As measured, Na7.69Ag0.31Ge4Se10 (monoclinic, X-ray density) is found to have a density of 3.888 g/cm³.
Na2Fe(SO4)2(OH)(H2O) (metasideronatrite, measured specific gravity) was studied experimentally, and its density equals 2.68 g/cm³.
Bi6Te2O13 (pingguite, natural mineral, directly measured) was studied experimentally, and its density equals 8.44 g/cm³.
LiBa5GaN3F5 (orthorhombic) was studied experimentally, and its density equals 5.531 g/cm³.
Be3Al2Si6O18 (beryl, natural emerald, Cr/V-bearing) was studied experimentally, and its density equals 2.682 g/cm³.
CoB (specific gravity, 291 K) was studied experimentally, and its density equals 7.25 g/cm³.
As measured, (ZrO2)0.83(Y2O3)0.17 is found to have a density of 5.8204 g/cm³.
Lu2(SO4)3(H2O)8 (monoclinic) was studied experimentally, and its density equals 3.3 g/cm³.
As measured, C (amorphous, film) is found to have a density of 2.2 g/cm³.
As measured, Yb (Im-3m, γ (bcc), high-temperature allotrope) is found to have a density of 6.57 g/cm³.
As measured, SrNa0.5Os0.5O3 (perovskite, X-ray density) is found to have a density of 5.986 g/cm³.
Pu (β, in the phase's stability range above 120 C) was studied experimentally, and its density equals 17.8 g/cm³.